Experimental results

- Sr4Mn3O10 (orthorhombic): unit cell (experimental) a = 5.477 Å, b = 12.466 Å, c = 12.528 Å
- Eu2O3 (powder, cubic): unit cell (experimental) a = 10.869 Å
- CaSn3 (cubic): unit cell (experimental) a = 4.74 Å
- Fe17Th2 (rhombohedral): unit cell (experimental) a = 8.565 Å, c = 12.469 Å
- CuInSe2 (I-42d, chalcopyrite, 300 K): unit cell (experimental) a = 5.78 Å, c = 11.6 Å
- Cu2SnTe3 (orthorhombic): unit cell (experimental) a = 12.833 Å, b = 4.274 Å, c = 6.043 Å
- Na2H2P4O12: unit cell (experimental) a = 18.74 Å, b = 14.79 Å, c = 7.03 Å
- Pu2Ge3 (distorted AlB2 type): unit cell (experimental) a = 3.975 Å, c = 4.198 Å
- K2PbNi(NO2)6: unit cell (experimental) a = 10.55 Å
- VCr2Se4 (monoclinic): unit cell (experimental) a = 6.28 Å, b = 3.58 Å, c = 11.73 Å
- K3YF6 (I4/mmm, tetragonal): unit cell (experimental) a = 6.2 Å, c = 9.1 Å
- Sn3Pb6Sb3FeS16 (potosiite, triclinic cell): unit cell (experimental) a = 6.19 Å, b = 3.69 Å, c = 17.21 Å
- Ca6(Si2O7)(SiO4)(OH)2 (dellaite): unit cell (experimental) a = 6.825 Å, b = 6.931 Å, c = 12.907 Å
- Ni5.33Ta0.67B2O10: unit cell (experimental) a = 10.525 Å, b = 6.159 Å, c = 21.642 Å
- NaCa2Al5Si5O20(H2O)6 (thomsonite): unit cell (experimental) a = 13.1 Å, b = 13.1 Å, c = 13.2 Å
- Mo2FeB2 (tetragonal): unit cell (experimental) a = 5.782 Å, c = 3.148 Å
- KClO4 (cubic, H0_5 type, 598 K): unit cell (experimental) a = 7.51 Å
- NaVPO4F (I4/mmm): unit cell (experimental) c = 10.72 Å
- CuAl2 (θ′ (tetragonal), metastable precipitate in Al-Cu alloy): unit cell (experimental) a = 4.04 Å, c = 5.8 Å
- Gd (Im-3m, β, above 1264 C): unit cell (experimental) a = 4.07 Å
- FeSbO4 (rutile): unit cell (experimental) a = 4.632 Å
- PuF3 (D0_6): unit cell (experimental) a = 4.09 Å, c = 7.24 Å
- LaInO3 (orthorhombic perovskite type): unit cell (experimental) a = 5.723 Å, b = 8.207 Å, c = 5.914 Å
- Na6Mg(SO4)4 (vanthoffite): unit cell (experimental) a = 9.79 Å, b = 9.22 Å, c = 8.2 Å
- Sb2O3 (valentinite): unit cell (experimental) a = 4.914 Å, b = 12.468 Å, c = 5.421 Å
- GeAs2Te4 (trigonal): unit cell (experimental) a = 4.083 Å, c = 40.38 Å
- Dy2WO6 (orthorhombic, Er2WO6 type): unit cell (experimental) a = 5.548 Å, b = 15.81 Å, c = 10.624 Å
- CoZrF6 (ordered ReO3 type, cubic, 298 K): unit cell (experimental) a = 8.021 Å
- NiTi (B19'): unit cell (experimental) a = 2.898 Å
- Ge12Sb2Te15 (trigonal): unit cell (experimental) a = 4.213 Å
- Tb3Fe5O12 (Ia-3d, garnet): unit cell (experimental) a = 12.45 Å
- (La0.19Sm0.21Dy0.21Er0.20Gd0.19)2O3 (powder, B-type (monoclinic, Sm2O3 type), splat quenched from melt, 298 K): unit cell (experimental) a = 14.194 Å, b = 3.596 Å, c = 8.818 Å